Laboratory data

compound, source, hole mobility [cm²/(V s)]
"GaSb (4.1e+16 carriers per cm³, undoped, p-type, Hall, 77 K)", experimental, 1575
B (β-rhombohedral), experimental, 2
"InP (F-43m, zincblende, acceptor density about 1e15 cm-3, 77 K)", experimental, 1000
"RhSb3 (Im-3, skutterudite, p-type, approximate value, 298 K)", experimental, 8000
"C (Fd-3m, film, diamond, boron-doped, (100)-oriented CVD film, 773 K)", experimental, 120
"Si (Fd-3m, diamond, high purity, 300 K)", experimental, 480
InAs (300 K), experimental, 600
"Ag2ZnSnS4 (film, p-type, Zn-poor and S-rich, highest value)", experimental, 112
"GaAs (1e+17 carriers per cm³, doping 1e17 cm-3, read from mobility-doping curves)", experimental, 300
"Ge0.82Mn0.1Sb0.08Te (8.4e+20 carriers per cm³, p-type, nominal composition, 298 K)", experimental, 4.01
"CuGaSe2 (film, epitaxial single-crystal layer on GaAs, highest value, Hall, 300 K)", experimental, 310
"Cu25.58In12.96Ga14.1Se47.36 (I-42d, film, 2.3e+17 carriers per cm³, chalcopyrite, p-type polycrystalline film, Se-deficient, vacuum annealed)", experimental, 8.46
"Sb2Te3 (film, 2.2e+19 carriers per cm³, 121 nm thick film, 79.3 nm grains, Hall, 298 K)", experimental, 305
"Ga2O3 (C2/m, film, 2.9e+15 carriers per cm³, β, N-doped, p-type, 298 K)", experimental, 41.4
"GaAs (F-43m, zincblende, intrinsic, drift, 300 K)", experimental, 400
"GaN (film, 1.5e+18 carriers per cm³, p-type, Mg-doped, MOVPE epilayer, 298 K)", experimental, 3
"HgI2 (tetragonal, 300 K)", experimental, 4
"Si (low-doping limit or highest achieved, 300 K)", experimental, 480
"Ge (approximate value, 300 K)", experimental, 1900
"Cu2ZnSnS4 (film, 1.3e+20 carriers per cm³, p-type, on sapphire/GaN substrate, Hall)", experimental, 0.24
"Al0.3Ga0.7As (majority carrier, 298 K)", experimental, 130
InP, experimental, 155
"B4C (3.4e+20 carriers per cm³, pyrolytic, theoretical density, lamellar structure, Hall)", experimental, 0.13
"Cu2O (film, 2.8e+16 carriers per cm³, cuprite, p-type, 90 nm thick film, Hall, 298 K)", experimental, 7
ZnS, experimental, 16
GaAs (acceptor doping 1e16 cm-3), experimental, 320
"ZnGeP2 (1e+11 carriers per cm³, 298 K)", experimental, 20
"CdTe (F-43m, zincblende, 300 K)", experimental, 100
"Si (Fd-3m, diamond, lattice mobility, 300 K)", experimental, 480
GaN (zincblende), experimental, 350
"Ag2GeTe3 (8e+17 carriers per cm³, 300 K)", experimental, 720
"ZnO (film, 9e+16 carriers per cm³, p-type, N-doped, grown by molecular beam epitaxy)", experimental, 2